{"formula": "KF (298 K)", "source": "measured", "standard entropy [cal/(mol K)]": 15.9}
{"formula": "HfC (298 K)", "source": "measured", "standard entropy [cal/(mol K)]": 9.45}
{"formula": "NaAlSi3O8 (low albite, 298.15 K)", "source": "measured", "standard entropy [cal/(mol K)]": 49.51}
{"formula": "AuSn (298.15 K)", "source": "measured", "standard entropy [cal/(mol K)]": 23.22}
{"formula": "MnTe (NiAs type, 298 K)", "source": "measured", "standard entropy [cal/(mol K)]": 22.4}
{"formula": "NaNO2 (298 K)", "source": "measured", "standard entropy [cal/(mol K)]": 25.3}
{"formula": "CuSO4(H2O)1 (298 K)", "source": "measured", "standard entropy [cal/(mol K)]": 35.8}
{"formula": "Cr23C6 (298 K)", "source": "measured", "standard entropy [cal/(mol K)]": 145.8}